WO2 (298 K) was studied experimentally, and its heat capacity equals 55.77 J/(mol K).
As measured, Al2O3 (ceramic, corundum, sintered, density 3.65 g/cm3) is found to have a heat capacity of 74.5 J/(mol K).
Fe2TiO4 (298 K) was studied experimentally, and its heat capacity equals 142.3 J/(mol K).
As measured, Pb (labelled c_v) is found to have a heat capacity of 26.7 J/(mol K).
W (bcc, 293 K) was studied experimentally, and its heat capacity equals 24.6 J/(mol K).
As measured, Ni (fcc, commercial purity, 293 K) is found to have a heat capacity of 26.4 J/(mol K).
MnO2 (P42/mnm, pyrolusite, 298 K) was studied experimentally, and its heat capacity equals 54.14 J/(mol K).
Ca2B2O5 (α, 300 K) was studied experimentally, and its heat capacity equals 148 J/(mol K).
As measured, Mg is found to have a heat capacity of 24.7 J/(mol K).
U (α, 300 K) was studied experimentally, and its heat capacity equals 27.8 J/(mol K).
B (mean over 0-100 C, 273 to 373 K) was studied experimentally, and its heat capacity equals 11.2 J/(mol K).
As measured, K2S (298.15 K) is found to have a heat capacity of 74.68 J/(mol K).